The gap of CsInSn₂Se₆ (1.78 eV) is narrower than that of Cs₂SnS₁₄ (2.44 eV).

The gap of Cu₂MnSnSe₄ is about 0.88 eV.

BaHgSnSe₄ is a semiconductor. Its gap is 1.98 eV.

What is the gap of AuSn₂? It has none, as it is a metal.

The gap of Sn (white) is 0 eV, as it is metallic.

Ce₃Sn is a metal, with no gap.

For Sn₄As₃, the gap is zero.

The valence and conduction bands of SnI₂ are separated by around 2.4 eV.

For YbNiSn, the gap is zero.